- CsI (Pm-3m, CsCl structure, 350 K): static permittivity (lab-measured) 6.6
- Pb0.96La0.04(Zr0.65Ti0.35)0.99O3 (ceramic, PLZT 4/65/35): static permittivity (lab-measured) 680